Laboratory data

Experiment gives Tb a melting point of 1631 K.
Experiments find that TiN (ccp) has a melting point of 3200 K.
Experiment gives N2H5Cl (solid) a melting point of 362.15 K.
Experiment gives Cs (bcc) a melting point of 300 K.